Reported measurements

Fe (whisker, along its axis) | lab-measured | Young's modulus 200 GPa
SiC (ceramic, sintered, then hot isostatically pressed, 293 K) | lab-measured | Young's modulus 450 GPa
TiN | lab-measured | Young's modulus 429 GPa
Al2O3 (ceramic, sintered body, density not fully theoretical, 1773 K) | lab-measured | Young's modulus 145 GPa
SiC (whisker) | lab-measured | Young's modulus 600 GPa
B4C | lab-measured | Young's modulus 456 GPa
MoSi2 (tetragonal) | lab-measured | Young's modulus 420 GPa
Al2O3 (ceramic, typical value, 1473 K) | lab-measured | Young's modulus 331 GPa
Cu (293 K) | lab-measured | Young's modulus 118 GPa
LiF ((100) face) | lab-measured | Young's modulus 90 GPa
Ta (300 K) | lab-measured | Young's modulus 185 GPa
TiO2 (ceramic) | lab-measured | Young's modulus 283 GPa